Measurements on NdS1.42 yield a Curie temperature of 10 K.
Measurements on GdCo2 yield a Curie temperature of 400 K.
Measurements on Ni (approximate, rounded value) yield a Curie temperature of 650 K.
Measurements on HoCo11Ti (I4/mmm, ThMn12 type) yield a Curie temperature of 1073 K.
Measurements on LuCu3Fe4O12 (perovskite, ferrimagnetic, approximate) yield a Curie temperature of 240 K.
By experiment, one obtains for Fe70Cr10P13C7 (amorphous) a Curie temperature of 360 K.
Measurements on UNTe (P4/nmm, PbFCl type) yield a Curie temperature of 59 K.
By experiment, one obtains for NiCr2O4 (spinel) a Curie temperature of 74 K.